Values from experiment

- Al2Se3 (P63mc, wurtzite): density (lab-measured) 3.9 g/cm³
- HfC (fcc): density (lab-measured) 12.76 g/cm³
- MoNCl3 (P-1): density (lab-measured) 2.93 g/cm³
- Pu (β, body-centred monoclinic, phase stable 395-475 K): density (lab-measured) 17.77 g/cm³
- V (printed as specific gravity): density (lab-measured) 6 g/cm³
- Cu2Fe0.5Zn0.5SnS4 (tin pyrites (stannite), natural mineral, specific gravity, 0.16% gangue): density (lab-measured) 4.522 g/cm³
- Mg3BPO7 (α (orthorhombic)): density (lab-measured) 2.89 g/cm³
- Ti3SiC2: density (lab-measured) 4.4 g/cm³
- RhGe1.5S1.5 (skutterudite-type, ordered anions, 298 K): density (lab-measured) 6.09 g/cm³
- CaTiO3 (perovskite): density (lab-measured) 4.036 g/cm³
- LaGa0.62Sn0.32Sb2 (LaSn0.75Sb2 type): density (lab-measured) 6.923 g/cm³
- Ca2Fe5Si8O22(OH)2 (Fe-tremolite, 298 K): density (lab-measured) 3.4 g/cm³
- Na2B(OH)4Cl (teepleite): density (lab-measured) 2.07 g/cm³
- PbSO4: density (lab-measured) 6.34 g/cm³
- Te (643 K): density (lab-measured) 6.137 g/cm³
- Ca2MgSi2O7 (åkermanite): density (lab-measured) 2.95 g/cm³
- SrHCl (P4/nmm, PbFCl type): density (lab-measured) 3.52 g/cm³
- NiO (theoretical density): density (lab-measured) 6.8 g/cm³
- K3ReO2(CN)4 (298 K): density (lab-measured) 2.7 g/cm³
- Cu2S (high-chalcocite, hexagonal (II), 425 K): density (lab-measured) 5.786 g/cm³
- AlI3 (298 K): density (lab-measured) 4 g/cm³
- KCrO3Cl (312 K): density (lab-measured) 2.497 g/cm³
- Cu (annealed, 293 K): density (lab-measured) 8.89 g/cm³
- SiO2 (amorphous, film, UV photo-oxidized Si, 126 nm irradiation): density (lab-measured) 2.32 g/cm³
- PdAs2 (Pa-3, pyrite, 298 K): density (lab-measured) 7.94 g/cm³
- SnO2 (P42/mnm, polycrystal, rutile): density (lab-measured) 6.989 g/cm³
- Cu2O (Pn-3m, cuprite, mineral specific gravity): density (lab-measured) 6.1 g/cm³
- CaCN2 (hexagonal, 298 K): density (lab-measured) 2.29 g/cm³
- CO2 (solid, 194 K): density (lab-measured) 1.56 g/cm³
- YbAgGe (P-62m, ZrNiAl type, from room-temperature lattice constants, 298 K): density (lab-measured) 9.801 g/cm³
- Cr (wrought metal): density (lab-measured) 7.19 g/cm³
- Nb (Im-3m, bcc, 293 K): density (lab-measured) 8.569 g/cm³